Laboratory data

Q: What melting point has been measured for S2F2 (thiosulfinyl fluoride isomer, S=SF2)?
A: -165 °C.

Task: give the experimental result for KCoF3 (congruent).
Answer: melting point 1032 °C

Q: What melting point has been measured for FeAs?
A: 1070 °C.

Task: give the experimental result for Ca2MgSi2O7 (akermanite).
Answer: melting point 1458 °C

Task: give the experimental result for Cu2CoGeS4 (congruent).
Answer: melting point 1031 °C

Task: give the experimental result for Nb2O5.
Answer: melting point 1510 °C

Q: What melting point has been measured for PbS?
A: 1110 °C.

Q: What melting point has been measured for NdB4 (tetragonal)?
A: 2350 °C.

Q: What melting point has been measured for CaBr2(H2O)6?
A: 34 °C.

Task: give the experimental result for NbB2.
Answer: melting point 3000 °C

Task: give the experimental result for Mo6Co7 (R-3m, W6Fe7 type (D8_5), incongruent, peritectic).
Answer: melting point 1485 °C

Task: give the experimental result for Na2S (in vacuum).
Answer: melting point 1180 °C

Q: What melting point has been measured for MgNb2O6?
A: 1480 °C.

Q: What melting point has been measured for K2Ca3Si6O16 (incongruent)?
A: 1115 °C.

Q: What melting point has been measured for Au0.78Cu0.22 (freezing point (liquidus), composition converted from weight)?
A: 951 °C.

Task: give the experimental result for NbC (Fm-3m, NaCl type).
Answer: melting point 3490 °C

Task: give the experimental result for MnAl2O4 (Fd-3m, spinel).
Answer: melting point 1850 °C

Task: give the experimental result for Lu2O3.
Answer: melting point 2427 °C

Q: What melting point has been measured for H2S?
A: -85.6 °C.

Q: What melting point has been measured for MnS (congruent)?
A: 1610 °C.

Q: What melting point has been measured for B4C (congruent, at 18.5 at.% C)?
A: 2450 °C.

Task: give the experimental result for AlB12 (β).
Answer: melting point 2214 °C

Task: give the experimental result for ReF6.
Answer: melting point 18.8 °C

Task: give the experimental result for FeAl2O4.
Answer: melting point 1797 °C